Experiment gives ZnTe (highest experimental value, Hall, 77 K) a hole mobility of 900 cm²/(V s).

Experiment gives IrSb3 (Im-3, skutterudite, p-type, approximate value, 300 K) a hole mobility of 1200 cm²/(V s).

Experiment gives CdP4 (monoclinic) a hole mobility of 600 cm²/(V s).

Experiments find that Ge (Fd-3m, diamond, intrinsic, 300 K) has a hole mobility of 1800 cm²/(V s).

Experiment gives GaAs (doping 1e17 cm-3, 300 K) a hole mobility of 250 cm²/(V s).

Experiment gives Cu2O (film, 3e+13 carriers per cm³, p-type, annealed at 200 C for 10 h, Hall, 298 K) a hole mobility of 18.5 cm²/(V s).

Experiments find that GaP (F-43m, zincblende, acceptor density about 1e17 cm-3, 300 K) has a hole mobility of 120 cm²/(V s).

Experiments find that GaAs (F-43m, zincblende, varies with doping density, 300 K) has a hole mobility of 320 cm²/(V s).

Experiment gives RhSb3 (Im-3, skutterudite, Hall, 298 K) a hole mobility of 3000 cm²/(V s).

Experiments find that AlSb (298 K) has a hole mobility of 500 cm²/(V s).

Experiments find that CuInS2 (I-42d, chalcopyrite, approximate, p-type about 1 ohm cm, annealed in excess sulfur at 550 C, compensated) has a hole mobility of 20 cm²/(V s).

Experiments find that AlSb (impurity concentration 1e18 cm-3, 300 K) has a hole mobility of 240 cm²/(V s).

Experiments find that Mg2Ge (300 K) has a hole mobility of 106 cm²/(V s).

Experiment gives Hg0.75Cd0.25Te (film, 6.2e+15 carriers per cm³, p-type as-grown MBE layer, (111)B orientation, Hall, 30 K) a hole mobility of 870 cm²/(V s).

Experiment gives Fe0.999Re0.001Si2 (Cmce, polycrystal, 1.2e+18 carriers per cm³, β, p-type, sintered, about 95% dense, Hall, 300 K) a hole mobility of 1.8 cm²/(V s).

Experiments find that Si (intrinsic lattice mobility, 298 K) has a hole mobility of 480 cm²/(V s).

Experiments find that Hg0.8Cd0.2Te (film, p-type epitaxial layer, Hall, 30 K) has a hole mobility of 560 cm²/(V s).

Experiments find that ZnO (film, 8.2e+17 carriers per cm³, Sb-doped p-type, MBE on Si(100), Hall, 298 K) has a hole mobility of 23.3 cm²/(V s).

Experiment gives GaSe (P63/mmc, hexagonal, in the basal plane) a hole mobility of 60 cm²/(V s).

Experiments find that Ge (highest reported, 300 K) has a hole mobility of 1900 cm²/(V s).

Experiment gives GaAs (typical bulk value, 298 K) a hole mobility of 400 cm²/(V s).

Experiment gives GaP (near-intrinsic impurity level, 500 K) a hole mobility of 35 cm²/(V s).

Experiments find that GaAs (2.3e+16 carriers per cm³, p-type, compensated, neutron-transmutation doped, annealed 830 C, Hall, 298 K) has a hole mobility of 360 cm²/(V s).

Experiment gives PbTe (3.3e+17 carriers per cm³, p-type, 300 K) a hole mobility of 839 cm²/(V s).

Experiment gives CuSnCrSe4 (Fd-3m, polycrystal, spinel, p-type, hot-pressed, >90% dense, Hall, 298 K) a hole mobility of 5 cm²/(V s).

Experiments find that SnTe (distorted NaCl, 300 K) has a hole mobility of 840 cm²/(V s).

Experiments find that Pb0.8Sn0.2Te (3.6e+19 carriers per cm³, p-type, undoped, Hall, 300 K) has a hole mobility of 370 cm²/(V s).

Experiment gives GaAs (impurity-free, nondegenerate, Hall, 300 K) a hole mobility of 420 cm²/(V s).

Experiment gives Ge (Fd-3m, diamond, near-intrinsic, drift, 300 K) a hole mobility of 1800 cm²/(V s).

Experiment gives PbTe (8.5e+18 carriers per cm³, p-type, carrier density from 77 K Hall coefficient, Hall, 77 K) a hole mobility of 9630 cm²/(V s).

Experiment gives Bi0.36Sb1.64Te3 (R-3m, polycrystal, melt-spun and spark plasma sintered, highest of sample series, trace Te, Hall, 298 K) a hole mobility of 254 cm²/(V s).

Experiments find that InP (majority carrier, 298 K) has a hole mobility of 150 cm²/(V s).